Measured properties

By experiment, one obtains for FeAl2O4 a melting point of 1820 °C.

Measurements on Li4SiO4 yield a melting point of 1249 °C.

By experiment, one obtains for MnO a melting point of 1839 °C.

Measurements on Lu (P63/mmc, hcp) yield a melting point of 1675 °C.

By experiment, one obtains for Rb (bcc) a melting point of 38.6 °C.

Measurements on Cs2MnF4 yield a melting point of 725 °C.

Measurements on CoAl (Pm-3m, CsCl type) yield a melting point of 1628 °C.

By experiment, one obtains for CaF2 (fluorite) a melting point of 1390 °C.

Measurements on CeO2 (Fm-3m, cerianite) yield a melting point of 2400 °C.

By experiment, one obtains for RbV(SO4)2(H2O)12 (cubic) a melting point of 64 °C.

By experiment, one obtains for Na3IrCl6(H2O)12 a melting point of 50 °C.

Measurements on TlBr0.4Cl0.6 (liquidus minimum of solid solution) yield a melting point of 423 °C.

Measurements on CdTe (zincblende) yield a melting point of 1100 °C.

Measurements on Ti(NO3)4 (decomposes on melting) yield a melting point of 58 °C.

By experiment, one obtains for Pb9As4S15 (incongruent) a melting point of 549 °C.

Measurements on ZrS2 (hexagonal) yield a melting point of 1480 °C.

Measurements on KCaCl3 (congruent) yield a melting point of 745 °C.

By experiment, one obtains for Au a melting point of 1060 °C.

By experiment, one obtains for SbBr3 a melting point of 94 °C.

Measurements on FeSe (congruent, at 53.6 at% Se) yield a melting point of 1070 °C.

By experiment, one obtains for Sn (white, tetragonal) a melting point of 231.85 °C.

By experiment, one obtains for Bi14Te15S6 (β-tetradymite, incongruent) a melting point of 581 °C.

By experiment, one obtains for Th a melting point of 1750 °C.

By experiment, one obtains for Ag2TeO3 a melting point of 450 °C.